Laboratory data

Experiments find that CaCO3 (vaterite) has a density of 2.66 g/cm³.

Experiment gives B (fiber, 296 K) a density of 2.45 g/cm³.

Experiments find that B4C (whiskers) has a density of 2.52 g/cm³.

Experiments find that Mg2Al4SiO10 (P21/c, sapphirine, 298 K) has a density of 3.464 g/cm³.

Experiment gives Pt0.899Ir0.101 (10 wt% Ir alloy) a density of 21.5 g/cm³.

Experiment gives Al6(AsO4)3(OH)9(H2O)13 (P21/c, penberthycroftite, X-ray density, natural sample with minor sulfate) a density of 2.18 g/cm³.

Experiment gives (UO2)2GeO4(H2O)2 (Fddd) a density of 5.15 g/cm³.

Experiment gives NaCaB5O9(H2O)8 (ulexite, calculated from cell) a density of 2 g/cm³.

Experiments find that TaCl4 (monoclinic) has a density of 4.35 g/cm³.

Experiment gives Mg6Fe2(CO3)(OH)16(H2O)4 (P63/mmc, sjögrenite, calculated from X-ray cell) a density of 2.097 g/cm³.

Experiment gives NaIO3 (290.65 K) a density of 4.277 g/cm³.

Experiment gives ThO2 (Fm-3m, thorianite, from unit cell) a density of 9.987 g/cm³.

Experiments find that Ag0.899Pd0.101 (polycrystal, annealed) has a density of 10.6 g/cm³.

Experiments find that MgAl2O4 (ceramic, spinel, approximate, sintered and HIPed to full density) has a density of 3.58 g/cm³.

Experiments find that Th(SO4)2(H2O)8 (P21/c, monoclinic, calculated from measured cell) has a density of 2.778 g/cm³.

Experiments find that MnS (alabandite) has a density of 4 g/cm³.

Experiments find that Mo (fibre, 25 um diameter) has a density of 10.2 g/cm³.

Experiment gives GeI4 (cubic, specific gravity 26/26 °C, 299 K) a density of 4.322 g/cm³.

Experiment gives Co (Fm-3m, fcc, phase not stable at 20 C, measurement temperature unclear) a density of 8.73 g/cm³.

Experiment gives Ca(UO2)2(PO4)2(H2O)3 (P4/mmm, meta-autunite (9 A hydrate), tetragonal P4/mmm, calculated from X-ray cell) a density of 3.31 g/cm³.

Experiments find that Al2O3 has a density of 3.98 g/cm³.

Experiments find that OsB1.1 (hexagonal, theoretical density) has a density of 16.32 g/cm³.

Experiment gives Xe(TeF5O)2 (Cmce) a density of 3.64 g/cm³.

Experiments find that Cd2InSbO6 (rhombohedral Mg3TeO6 type) has a density of 7.01 g/cm³.

Experiment gives KAlSi2O6 (leucite) a density of 2.45 g/cm³.

Experiment gives Ag (Fm-3m, specific gravity, pure Ag) a density of 10.5 g/cm³.

Experiments find that BeAl2O4 (chrysoberyl, alexandrite variety) has a density of 3.73 g/cm³.

Experiments find that MnB2 has a density of 5.344 g/cm³.

Experiments find that As (grey, 298 K) has a density of 5.75 g/cm³.

Experiment gives Mg (polycrystal, sintered and extruded, 98.5% purity, 0.07% porosity) a density of 1.739 g/cm³.

Experiments find that V (coarsely rounded value) has a density of 6 g/cm³.

Experiments find that AgCl (Fm-3m, NaCl type) has a density of 5.57 g/cm³.